Experimental results

LaMgAl11O19 (P63/mmc, hexagonal) | experimental | density 4.18 g/cm³